Reported measurements

Experiments find that UO2 (cation diffusion, approximate value, for U) has an activation energy of diffusion of 5.6 eV.
Experiment gives Ta (Im-3m, bcc, from Snoek relaxation time, dilute interstitial solute, for C) an activation energy of diffusion of 1.67 eV.
Experiments find that NaCl (bulk diffusion, approximate value, for Cl) has an activation energy of diffusion of 2 eV.
Experiment gives AgCl (Fm-3m, NaCl type, for Cl) an activation energy of diffusion of 1.6 eV.
Experiment gives LiNbO3 (for Cu) an activation energy of diffusion of 1.8 eV.
Experiment gives PbO (polycrystal, yellow, for Pb, 761 to 873 K) an activation energy of diffusion of 2.8 eV.
Experiment gives Si (self-diffusion, for Si) an activation energy of diffusion of 5.13 eV.
Experiment gives SiO2 (amorphous, network diffusion, not molecular O2, for O) an activation energy of diffusion of 3.06 eV.
Experiments find that Ti (β, for C, 1223 to 1423 K) has an activation energy of diffusion of 2.1 eV.
Experiment gives PbTe (for Sn, 523 to 773 K) an activation energy of diffusion of 1.564 eV.
Experiments find that Pd80Si20 (amorphous, metallic glass, same value given for Pd77.5Cu6Si16.5 glass, for H) has an activation energy of diffusion of 0.25 eV.
Experiments find that NaCl (extrinsic range, impurity-controlled, for Na) has an activation energy of diffusion of 0.77 eV.
Experiment gives Si (singly positive vacancy term, at n = ni, for In) an activation energy of diffusion of 3.5 eV.
Experiment gives Ni (Fm-3m, fcc, apparent activation energy, for He) an activation energy of diffusion of 0.81 eV.
Experiment gives Au (fcc, for Au) an activation energy of diffusion of 1.81 eV.
Experiment gives NaCl (pure crystal, for Sr, 873 to 1023 K) an activation energy of diffusion of 1.36 eV.